The band gap of Tl2GeTe5 is about 0.17 eV.

Co2Ge3Te3 is a semiconductor whose band gap is 0.77 eV.